Experimental results

As measured, C (Fd-3m, diamond) is found to have a bulk modulus of 456 GPa.
PbTe (Fm-3m, rocksalt, Birch-Murnaghan fit, zero pressure, 298 K) was studied experimentally, and its bulk modulus equals 45.6 GPa.
As measured, H2O (P63/mmc, ice Ih, 272 K) is found to have a bulk modulus of 8.8 GPa.
As measured, FeF2 (P42/mnm, rutile, isothermal, K' fixed at 4.65, 298 K) is found to have a bulk modulus of 100 GPa.
NaCl (302 K) was studied experimentally, and its bulk modulus equals 23.17 GPa.
As measured, Al (isothermal) is found to have a bulk modulus of 72.6 GPa.
As measured, W (Im-3m, bcc, 298 K) is found to have a bulk modulus of 310 GPa.
TaV2 (Fd-3m, C15, at low temperatures) was studied experimentally, and its bulk modulus equals 200 GPa.
As measured, GaAs (F-43m, zincblende, low-temperature limit) is found to have a bulk modulus of 78.9 GPa.
As measured, SrCO3 (strontianite, isothermal, pressure derivative assumed 4) is found to have a bulk modulus of 58 GPa.
As measured, RbI (adiabatic, 298 K) is found to have a bulk modulus of 11.1 GPa.
MgO (isothermal, Murnaghan fit to 94.1 GPa) was studied experimentally, and its bulk modulus equals 156 GPa.
As measured, CuBr (F-43m, zincblende) is found to have a bulk modulus of 39 GPa.
As measured, BN (cubic) is found to have a bulk modulus of 400 GPa.
BaCl2 was studied experimentally, and its bulk modulus equals 47.2 GPa.
As measured, TiO2 (P42/mnm, rutile) is found to have a bulk modulus of 230 GPa.